Measured properties

compound & method & diffusion prefactor D0 [cm²/s] \\
\hline
Si (neutral-vacancy component only, for B) & experiment & 0.037 \\
CdO (for O, 873 to 1123 K) & experiment & 8000000 \\
Cu (polycrystal, for Zn, 1073 to 1313 K) & experiment & 0.24 \\
U (Im-3m, polycrystal, γ, for Zr, 1073 to 1273 K) & experiment & 0.00039 \\
InSb (average D at lower concentration, for Zn) & experiment & 1.4e-07 \\
Ti0.95Nb0.05 (for Fe, 1123 to 1523 K) & experiment & 0.0079 \\
Ca (for Ni, 823 to 1073 K) & experiment & 1e-05 \\
U (polycrystal, gamma, for Nb, 1064 to 1375 K) & experiment & 0.049 \\